P (red, 298 K) by measurement -> heat capacity 5.1 cal/(mol K)
P4O10 (hexagonal (H form), 298.15 K) by measurement -> heat capacity 50.6 cal/(mol K)